By experiment, one obtains for Fe4(AsO4)2O3 (P-1, at 589 nm, angelellite, natural mineral with some Sb, greatest principal value) a refractive index of 2.4.